Experimental results

Researchers measured MgAl2O4 (Fd-3m, ceramic, spinel, 298 K) and found that its Vickers hardness is 14.3 GPa.